Reported measurements

ZnO (in the basal plane, 300 K) by measurement -> linear thermal expansion coefficient 4.8 10⁻⁶/K
YBa2Cu3O7 (optimal oxygen content, O7-δ, along b, 293 K) by measurement -> linear thermal expansion coefficient 10 10⁻⁶/K
Ba2NaNb5O15 (along c, 323 to 473 K) by measurement -> linear thermal expansion coefficient 11.4 10⁻⁶/K
La0.2Sr0.7TiO3 (mean, in air, oxygen-nonstoichiometric, 300 to 1273 K) by measurement -> linear thermal expansion coefficient 8.6 10⁻⁶/K
Te (273 to 373 K) by measurement -> linear thermal expansion coefficient 17 10⁻⁶/K
Eu (averaged over directions, 600 K) by measurement -> linear thermal expansion coefficient 19.4 10⁻⁶/K
B4C (literature value) by measurement -> linear thermal expansion coefficient 4.5 10⁻⁶/K
Ti2SC (along c) by measurement -> linear thermal expansion coefficient 8.7 10⁻⁶/K